Reported measurements

Task: give the experimental result for C (monolayer, graphene, p-type, grown on diamond with Cu catalyst, sheet hole density 1.2e13 cm-2, Hall, 298 K).
Answer: hole mobility 410 cm²/(V s)

Task: give the experimental result for GaTe (monoclinic).
Answer: hole mobility 15 cm²/(V s)

Q: What hole mobility has been measured for GaN (film, 1.4e+20 carriers per cm³, p-type, Mg-doped, plasma-assisted MBE, impurity subband conduction, 298 K)?
A: 2.5 cm²/(V s).

Q: What hole mobility has been measured for GaAs (cubic)?
A: 450 cm²/(V s).

Task: give the experimental result for C (diamond, Hall, 300 K).
Answer: hole mobility 1650 cm²/(V s)

Q: What hole mobility has been measured for CuI (film, 1e+20 carriers per cm³, p-type, spray pyrolysis film, Hall)?
A: 4 cm²/(V s).

Task: give the experimental result for CdTe (zincblende, drift, 300 K).
Answer: hole mobility 100 cm²/(V s)

Task: give the experimental result for CoSb3 (Im-3, 2.6e+17 carriers per cm³, skutterudite, p-type, 298 K).
Answer: hole mobility 2775 cm²/(V s)

Task: give the experimental result for CeFe4P12 (Im-3, polycrystal, 1.4e+19 carriers per cm³, filled skutterudite, p-type, hot-pressed, 99% dense).
Answer: hole mobility 25 cm²/(V s)

Q: What hole mobility has been measured for CsSnI3 (1e+17 carriers per cm³, p-type from Sn vacancies, highest reported value, Hall, 298 K)?
A: 585 cm²/(V s).

Q: What hole mobility has been measured for Cu2O (film, 3e+13 carriers per cm³, p-type, annealed at 200 C for 10 h, Hall, 298 K)?
A: 18.5 cm²/(V s).

Task: give the experimental result for LaCuOS (P4/nmm, film, 1e+19 carriers per cm³, epitaxial film, undoped, 298 K).
Answer: hole mobility 0.5 cm²/(V s)

Task: give the experimental result for TlBr (300 K).
Answer: hole mobility 9 cm²/(V s)

Q: What hole mobility has been measured for Al0.85Ga0.15As (film, 5e+17 carriers per cm³, p-type, Zn-doped, LPE, Hall)?
A: 40.2 cm²/(V s).

Task: give the experimental result for GaSb (2.4e+17 carriers per cm³, undoped, p-type, Hall, 300 K).
Answer: hole mobility 500 cm²/(V s)

Task: give the experimental result for GaAs (film, 1e+20 carriers per cm³, p-type, carbon-doped, Hall, 77 K).
Answer: hole mobility 86 cm²/(V s)

Task: give the experimental result for GaAs (film, 5e+17 carriers per cm³, p-type, ALD grown at 500 C, Hall, 298 K).
Answer: hole mobility 190 cm²/(V s)

Q: What hole mobility has been measured for Si (low field, intrinsic or lightly doped, 300 K)?
A: 500 cm²/(V s).

Q: What hole mobility has been measured for GaN (p-type, Ca-implanted layer, after hydrogen plasma at 250 C, sheet carrier density 1.8e11 cm-2)?
A: 18 cm²/(V s).

Task: give the experimental result for Ge (p-type, Ga-doped, 297 K Hall coefficient 3310 cm3/C, Hall, 297 K).
Answer: hole mobility 3140 cm²/(V s)

Q: What hole mobility has been measured for Si (film, 1.1e+20 carriers per cm³, degenerately boron-doped, MBE-grown on Si, Hall, 300 K)?
A: 30 cm²/(V s).

Task: give the experimental result for AlSb (F-43m, 1e+19 carriers per cm³, zincblende, approximate, doping about 1e19 cm-3, 300 K).
Answer: hole mobility 175 cm²/(V s)

Q: What hole mobility has been measured for GaAs (low field, without impurity scattering, 300 K)?
A: 400 cm²/(V s).

Task: give the experimental result for Ge (Fd-3m, diamond, 77 K).
Answer: hole mobility 35000 cm²/(V s)